Q: What density has been measured for Dy6MnGe2S14 (hexagonal, X-ray density from lattice parameters)?
A: 5.628 g/cm³.

Q: What density has been measured for SiO2 (quartz, amethyst variety)?
A: 2.65 g/cm³.

Q: What density has been measured for ZrBe13 (Fm-3c, D2_3)?
A: 2.72 g/cm³.

Q: What density has been measured for Tb2SnS5 (orthorhombic, from X-ray cell)?
A: 6.002 g/cm³.

Q: What density has been measured for LiNbO3 (stoichiometric, 300 K)?
A: 4.64 g/cm³.

Task: give the experimental result for HoB4 (tetragonal).
Answer: density 6.87 g/cm³

Task: give the experimental result for CoP.
Answer: density 6.24 g/cm³

Q: What density has been measured for Sm6Ge2.5S14 (hexagonal, X-ray density)?
A: 5.12 g/cm³.

Q: What density has been measured for CdSe?
A: 5.67 g/cm³.

Q: What density has been measured for LaH3 (face-centred cubic)?
A: 5.36 g/cm³.

Task: give the experimental result for C (amorphous, film, sputtered amorphous carbon, 5% sp3).
Answer: density 2.2 g/cm³

Q: What density has been measured for Li3P (P63/mmc, hexagonal)?
A: 1.43 g/cm³.

Task: give the experimental result for CaYb2S4 (orthorhombic).
Answer: density 5.37 g/cm³

Q: What density has been measured for AlB12 (whiskers)?
A: 2.6 g/cm³.

Q: What density has been measured for GeO2 (P42/mnm, rutile, 298 K)?
A: 6.28 g/cm³.

Task: give the experimental result for MnMoO4 (C2/m, α).
Answer: density 4.178 g/cm³

Q: What density has been measured for Nd3B3N6 (rhombohedral)?
A: 6.24 g/cm³.

Task: give the experimental result for RbBr (fcc).
Answer: density 3.35 g/cm³

Task: give the experimental result for As.
Answer: density 5.785 g/cm³

Task: give the experimental result for AlTlGeS4 (orthorhombic, experimental).
Answer: density 4.24 g/cm³

Task: give the experimental result for CdSO4(H2O) (P21/c, directly measured density).
Answer: density 3.78 g/cm³

Q: What density has been measured for Cr2GaN (hexagonal, calculated from lattice parameters)?
A: 6.82 g/cm³.

Task: give the experimental result for Be3Al2Si6O18 (P6/mcc, beryl, 298 K).
Answer: density 2.64 g/cm³

Task: give the experimental result for LaC2 (293 K).
Answer: density 5.35 g/cm³

Q: What density has been measured for Ca10(Si2O7)2(SiO4)Cl2(OH)2 (C2/c, rustumite, X-ray density)?
A: 2.921 g/cm³.

Q: What density has been measured for CdSnP2 (I-42d, chalcopyrite, 298 K)?
A: 4.85 g/cm³.

Task: give the experimental result for B2O3 (amorphous).
Answer: density 1.834 g/cm³

Q: What density has been measured for Pu (isotope Pu-239)?
A: 19.8 g/cm³.

Task: give the experimental result for Sm2S3 (cubic).
Answer: density 5.729 g/cm³

Q: What density has been measured for Rb2Sn2S8 (β, calculated from unit cell)?
A: 3.28 g/cm³.

Q: What density has been measured for Ge3Bi2Te6 (hexagonal, experimental density)?
A: 7.15 g/cm³.

Q: What density has been measured for Co (hexagonal, 293 K)?
A: 8.863 g/cm³.